Laboratory data

| formula | cohesive energy [eV per atom], measured |
|---|---|
| CoBr2 | 3 |
| SnO (heat of atomization of crystalline solid) | 4.3 |
| Ni | 4.5 |
| Fe | 4 |
| Kr (solid) | 0.12 |
| TiCl3 | 3.9 |
| F2 (solid, at the melting point, 53.48 K) | 0.87 |
| Ta (heat of sublimation) | 8 |
| Ir (0 K) | 6.9 |
| CoTe2 (marcasite, atomization enthalpy at 298 K, 298 K) | 3.1 |
| Rb (sublimation energy) | 0.87 |
| Kr (solid) | 0.12 |